Laboratory data

- NbC (face-centred cubic, 298 K): hardness (measured) 23.5 GPa
- Zr0.77Al0.23N (film, PVD coating): hardness (measured) 40.1 GPa